Reported measurements

CuZn (β′ (ordered bcc)) by measurement -> unit cell a = 2.96 Å
Ce3Ru4Al12 (P63/mmc, powder, Gd3Ru4Al12 type) by measurement -> unit cell a = 8.86 Å, c = 9.57 Å